Measured properties

compound, source, unit cell
Lu4Ni10Ga21 (Ho4Ni10Ga21 type), experimental, "a = 20.65 Å, b = 15.38 Å, c = 4.072 Å"
"MnO (Fm-3m, NaCl-type, above 120 K)", experimental, a = 4.44 Å
Th(OH)2CrO4(H2O), experimental, "a = 7.677 Å, b = 6.113 Å, c = 6.94 Å"
"Nd3Ru4Al12 (P63/mmc, powder, Gd3Ru4Al12 type)", experimental, "a = 8.855 Å, c = 9.62 Å"
LiFePO4F (triclinic), experimental, a = 5.3 Å
AgAuTe4 (sylvanite), experimental, "a = 8.96 Å, b = 4.49 Å, c = 14.62 Å"
"Mg (hcp, 298 K)", experimental, "a = 3.21 Å, c = 5.21 Å"
AuZn3 (γ2 cP32), experimental, a = 7.9 Å
"SiO2 (P63/mmc, β-tridymite, high-temperature phase)", experimental, "a = 5.04 Å, c = 8.24 Å"
"FeO (Fm-3m, NaCl type, 298 K)", experimental, a = 4.326 Å
ZnSO4(H2O)7 (NiSO4.7H2O type), experimental, "a = 11.85 Å, b = 12.09 Å, c = 6.83 Å"
"Ag3AsS3 (R3c, proustite, 299 K)", experimental, "a = 10.816 Å, c = 8.695 Å"